Reported measurements

In the laboratory, MnSi (cubic, 298 K) shows a standard entropy of 46.2 J/(mol K).

In the laboratory, LiAlO2 (298 K) shows a standard entropy of 53.35 J/(mol K).

According to lab measurements, ZnO (298 K) has a standard entropy of 43.9 J/(mol K).

According to lab measurements, C (graphite, 298 K) has a standard entropy of 5.85 J/(mol K).

In the laboratory, AlBr3 (298 K) shows a standard entropy of 180 J/(mol K).

According to lab measurements, FeSe1.14 (298 K) has a standard entropy of 87.7 J/(mol K).

In the laboratory, SiO2 (α-cristobalite, 298.15 K) shows a standard entropy of 42.9 J/(mol K).

According to lab measurements, HgI2 (red α, tetragonal) has a standard entropy of 179.9 J/(mol K).

According to lab measurements, Mo (298 K) has a standard entropy of 28.67 J/(mol K).

According to lab measurements, B10H14 (298.15 K) has a standard entropy of 176.56 J/(mol K).

In the laboratory, Sb (R-3m, As type, 298 K) shows a standard entropy of 45.69 J/(mol K).

In the laboratory, AgF (298 K) shows a standard entropy of 80 J/(mol K).

In the laboratory, MgI2 (298 K) shows a standard entropy of 129.7 J/(mol K).

According to lab measurements, GeS (298 K) has a standard entropy of 66.2 J/(mol K).

In the laboratory, CdAl2O4 (298 K) shows a standard entropy of 125.2 J/(mol K).

In the laboratory, Tl6SCl4 (298 K) shows a standard entropy of 599 J/(mol K).

In the laboratory, RbBr (298 K) shows a standard entropy of 108.9 J/(mol K).

According to lab measurements, Cu2S (α, 298.15 K) has a standard entropy of 121 J/(mol K).

In the laboratory, B2O3 (amorphous, 298 K) shows a standard entropy of 80.81 J/(mol K).

According to lab measurements, MnP (298 K) has a standard entropy of 52.3 J/(mol K).

In the laboratory, MgO (periclase, 298.15 K) shows a standard entropy of 26.4 J/(mol K).

In the laboratory, Rb (298 K) shows a standard entropy of 77 J/(mol K).

According to lab measurements, GaF3 (R-3c, 298.15 K) has a standard entropy of 96 J/(mol K).

According to lab measurements, Pt (298.15 K) has a standard entropy of 41.63 J/(mol K).

In the laboratory, Ti (P63/mmc, hcp, critically evaluated, 298.15 K) shows a standard entropy of 30.686 J/(mol K).

According to lab measurements, AsS (realgar (α), 298 K) has a standard entropy of 61.9 J/(mol K).

In the laboratory, ZnS (cubic (α)) shows a standard entropy of 58 J/(mol K).

According to lab measurements, Cr2O3 (escolaite, 298.15 K) has a standard entropy of 81.1 J/(mol K).

In the laboratory, KBO2 (298.15 K) shows a standard entropy of 79.98 J/(mol K).

According to lab measurements, HgO (orthorhombic) has a standard entropy of 70 J/(mol K).

In the laboratory, C (diamond, 298 K) shows a standard entropy of 2.377 J/(mol K).

In the laboratory, Zr (298 K) shows a standard entropy of 38.97 J/(mol K).